Measured properties

composition, source, superconducting temperature [K]
UBe13 (annealed 5 d at 950 C), measured, 0.83
NbB, measured, 8.25